Experimental results

- Al4(SO4)(OH)10(H2O)5 (at 589 nm, felsöbányaite, middle principal value): refractive index (experimental) 1.518
- Ba2MgCl6 (at 589 nm, least principal value): refractive index (experimental) 1.718
- LiSrAlF6 (P-31c, Ce-doped laser host): refractive index (experimental) 1.41
- Nd2O3 (film, at 550 nm, coating material, approximate wavelength (visible)): refractive index (experimental) 2